Q: What unit cell has been measured for Ti41Mn44V15 (P63/mmc, C14 Laves)?
A: c = 8.01 Å.

Task: give the experimental result for NiSO4(H2O)6 (monoclinic).
Answer: unit cell a = 24.188 Å, b = 7.241 Å, c = 9.895 Å